Laboratory data

- GaP (F-43m, zincblende, typical moderately doped material, 300 K): hole mobility (measured) 150 cm²/(V s)